Measured properties

compound, source, Curie temperature [K]
La0.7Pb0.3MnO3, lab-measured, 340
"LaBaCo2O5.5 (ordered oxygen-deficient perovskite, paramagnetic to ferromagnetic-like (canted) transition; antiferromagnetic at lower temperature)", lab-measured, 326
Co0.83Fe2.17O4, lab-measured, 793
SnMn2O4, lab-measured, 53
Tb3Co0.4Fe4.2Ge0.4O12, lab-measured, 465
"FeNi3 (Fm-3m, disordered fcc, disordered)", lab-measured, 833
DyAl2 (in a field of 19 kOe), lab-measured, 70
La0.88Sr0.12MnO3, lab-measured, 172
"Eu8Ga16Ge30 (type-I clathrate, approximate)", lab-measured, 35
CoCr2O4, lab-measured, 95.9
(Fe0.76B0.24)96Nb4 (amorphous), lab-measured, 559
CrBe12 (tetragonal), lab-measured, 50
"EuS (Fm-3m, NaCl type)", lab-measured, 16.426
"NdCo2B2 (I4/mmm, polycrystal, body-centred tetragonal, at 0.1 T)", lab-measured, 27
"La2CoMnO6 (film, on SrTiO3, grown above 100 mTorr O2, approximate, upper of two transitions)", lab-measured, 230
Pr0.7Sr0.3MnO3, lab-measured, 268.7
"Fe3O4 (magnetite, approximate value)", lab-measured, 850
La0.7Ca0.1Pb0.2MnO3, lab-measured, 310
CrBr3, lab-measured, 33
CoFe2O4, lab-measured, 792
"CeSi1.8 (I41/amd, α-ThSi2 type)", lab-measured, 9
Ag5V3F14 (powder), lab-measured, 12
"Er0.4Ho0.6Rh4B4 (reentrant superconductor, zero field)", lab-measured, 3.5
"UAsSe (P4/nmm, ZrSiS type)", lab-measured, 113
"Mn5Ge3 (P63/mcm, D8_8)", lab-measured, 304
Fe0.028Pd0.972 (hydrogen free), lab-measured, 95
Fe0.799Zn0.201, lab-measured, 925
La1.2Sr1.4Ca0.4Mn2O7, lab-measured, 102
"K5V3F14 (P4/mnc, chiolite type)", lab-measured, 18
"EuO (insulating, y about 0.000 in Eu(1+y)O)", lab-measured, 69.2
Ag5Fe3F14 (powder), lab-measured, 80
Dy (hexagonal), lab-measured, 85